Laboratory data

Experiment gives CaCO3 (CaCO3-II, to CaCO3-III, 298 K) a transition pressure of 2.2 GPa.
Experiment gives Fe0.72Pt0.28 (fcc, ordered alloy; magnetic transition, high-moment to low-moment state, not structural, 4.2 K) a transition pressure of 6 GPa.
Experiment gives H2 (solid, to molecular phase H-A, first-order, 77 K) a transition pressure of 145 GPa.
Experiments find that FeS (Pnma, MnP type, to monoclinic structure (P2_1/a), 298 K) has a transition pressure of 6.5 GPa.
Experiments find that SmS (Fm-3m, NaCl-type, black, to isostructural metallic gold phase) has a transition pressure of 0.65 GPa.
Experiments find that NH4I (313 K) has a transition pressure of 0.0728 GPa.
Experiments find that CdTe (F-43m, zincblende, to cinnabar, approximate) has a transition pressure of 3.5 GPa.
Experiments find that Tb (P63/mmc, hP4-La type, to hR24-Pr type, 298 K) has a transition pressure of 30 GPa.
Experiment gives SrSe (Fm-3m, B1, to B2 (CsCl) structure) a transition pressure of 14 GPa.
Experiments find that Fe (to hcp (epsilon)) has a transition pressure of 13 GPa.
Experiment gives Se (to Se-VI, 300 K) a transition pressure of 136 GPa.
Experiment gives Hg3Ga2Te6 (to metallic phase, increasing pressure) a transition pressure of 6 GPa.
Experiment gives CaCO3 (CaCO3-II (monoclinic), to triclinic CaCO3-III, on compression, 298 K) a transition pressure of 2.1 GPa.
Experiment gives CdGeAs2 (I-42d, chalcopyrite, rising pressure, to unidentified high-pressure phase, p-type, 298 K) a transition pressure of 5.9 GPa.
Experiments find that Mg (P63/mmc, hcp, to bcc, 300 K) has a transition pressure of 51 GPa.
Experiment gives SmS (Fm-3m, NaCl type, to CsCl type) a transition pressure of 42 GPa.
Experiment gives Ba (polymorphic transition used for pressure calibration) a transition pressure of 5.53 GPa.
Experiments find that Sb (to Sb-V, 300 K) has a transition pressure of 28 GPa.
Experiment gives SiO2 (P42/mnm, stishovite, approximate, pseudo-proper ferroelastic transition) a transition pressure of 55 GPa.
Experiment gives Fe (Im-3m, α (bcc), to hcp ε phase, under shock) a transition pressure of 12.86 GPa.
Experiments find that K8Si46 (Pm-3n, type I clathrate, to isostructural volume-collapsed phase) has a transition pressure of 23 GPa.
Experiment gives Fe2O3 (Pna21, ε, to ε'-Fe2O3, 298 K) a transition pressure of 27 GPa.
Experiments find that H2O (ice II, to ice V, increasing pressure, 233 K) has a transition pressure of 0.42 GPa.
Experiments find that TaVO5 (Pnma, orthorhombic, to probably the monoclinic low-temperature phase) has a transition pressure of 0.2 GPa.
Experiments find that P (orthorhombic, to As-type rhombohedral, 298 K) has a transition pressure of 5.5 GPa.
Experiment gives NaCoF3 (perovskite, to post-perovskite (CaIrO3-type), 1273 K) a transition pressure of 16.5 GPa.
Experiments find that K (tI19.2 incommensurate, to oP8 (MnP type), 298 K) has a transition pressure of 54 GPa.
Experiments find that KCl (Fm-3m, rock-salt, to CsCl structure, typical transformation condition, 293 K) has a transition pressure of 2 GPa.
Experiments find that AgI (between modifications I and III, 485.5 K) has a transition pressure of 0.6374 GPa.
Experiments find that Y2O3 (Ia-3, C-type, to B-type monoclinic, approximate) has a transition pressure of 12 GPa.